Laboratory data

Experiments find that Zn (hcp) has a Young's modulus of 92 GPa.

Experiment gives CrN (film) a Young's modulus of 272 GPa.

Experiment gives Sr a Young's modulus of 15.7 GPa.

Experiments find that Al (film, evaporated film) has a Young's modulus of 69 GPa.

Experiment gives Be a Young's modulus of 299 GPa.

Experiments find that Au5Sn has a Young's modulus of 62 GPa.

Experiments find that Pb (rolled, approximate value) has a Young's modulus of 16 GPa.

Experiments find that BaTiO3 (ceramic, 1/s33 at constant field, poled, 5.55 g/cm3, along poling axis) has a Young's modulus of 119 GPa.